Reported measurements

As measured, Si (for Ga, 1573 K) is found to have a diffusion coefficient of 2.2e-11 cm²/s.